Values from experiment

composition & method & hole mobility [cm²/(V s)] \\
\hline
GaAs (F-43m, zincblende, typical moderately doped material, 300 K) & experiment & 400 \\
GaAs (F-43m, zincblende, drift, 300 K) & experiment & 400 \\
SnS (film, 1.5e+17 carriers per cm³, orthorhombic, p-type polycrystalline film, close-spaced sublimation, source at 600 C, Hall) & experiment & 75 \\
GaP (largest measured, nearly pure, 300 K) & experiment & 100 \\